Experimental results

LiNi0.5Mn0.3Co0.2O2 (R-3m, powder, α-NaFeO2 type) | lab-measured | unit cell a = 2.87 Å, c = 14.24 Å
BaCo2(PO4)2 (R-3) | lab-measured | unit cell a = 4.86 Å, c = 23.22 Å
CeNa(WO4)2 (I41/a, scheelite type) | lab-measured | unit cell a = 5.32 Å, c = 11.59 Å
Mg3Si2O5(OH)4 (antigorite, natural serpentinite sample, orthorhombic six-layer cell) | lab-measured | unit cell c = 42.79 Å
CuHo3SiS7 (hexagonal) | lab-measured | unit cell c = 5.64 Å
(PbSe)1.14(NbSe2)3 (powder, monoclinic misfit layer, NbSe2 sublattice) | lab-measured | unit cell a = 5.99 Å, b = 3.44 Å, c = 25.09 Å
LiInCr4O8 (F-43m, powder, cubic breathing pyrochlore spinel, 298 K) | lab-measured | unit cell a = 8.4 Å
LiFePO4 (olivine) | lab-measured | unit cell a = 4.69 Å, b = 10.33 Å, c = 6.01 Å
LiTl (Pm-3m, CsCl type, 298 K) | lab-measured | unit cell a = 3.43 Å
GaTi5Sb2 (tetragonal) | lab-measured | unit cell a = 10.64 Å, c = 5.33 Å
SrZrO3 (perovskite, cubic or pseudocubic cell) | lab-measured | unit cell a = 4.1 Å
Nb0.109Rh0.891 (α Rh solid solution) | lab-measured | unit cell a = 3.83 Å